Values from experiment

[experimental] Na8Pb2(Ge2S6)2 (monoclinic): monoclinic angle β = 107 °